Experiments find that TlV(SO4)2(H2O)12 (cubic alum, violet light) has a refractive index of 1.5219.
Experiments find that PbF2 (at 589 nm, cation coordination 8, mean if anisotropic) has a refractive index of 1.766.
Experiments find that KIO4 (at 589 nm, tetragonal, in the basal plane, 298 K) has a refractive index of 1.6205.
Experiments find that Lu2SiO5 (Ce-doped, 298 K) has a refractive index of 1.82.
Experiments find that Na2HPO4(H2O)7 (at 671 nm, monoclinic, greatest principal value) has a refractive index of 1.4497.
Experiment gives CaAl2(Si2Al2)O10(OH)2 (at 589 nm, margarite) a refractive index of 1.643.
Experiment gives Ni (at 580 nm) a refractive index of 1.7.
Experiment gives NaN(CN)2 (at 589 nm, middle principal value) a refractive index of 1.489.
Experiments find that BaB2O4 (R3c, at 404.7 nm, β, along c) has a refractive index of 1.5675.
Experiments find that InN (P63mc, film, at 1480 nm, wurtzite, n-type, near free-carrier plasma resonance) has a refractive index of 2.12.
Experiment gives Y3Al5O12 (at 589 nm, garnet) a refractive index of 1.834.
Experiment gives TiO2 (at 1529.6 nm, 298 K) a refractive index of 2.451.
Experiments find that CaSiO3 (at 589 nm, β, wollastonite, triclinic, least principal value) has a refractive index of 1.6144.
Experiments find that Si (amorphous, at 1060 nm, 298 K) has a refractive index of 3.6.
Experiments find that Tl2Co(SeO4)2(H2O)6 (at 589 nm, middle principal value) has a refractive index of 1.6535.
Experiments find that LiOH (at 589 nm, tetragonal) has a refractive index of 1.46.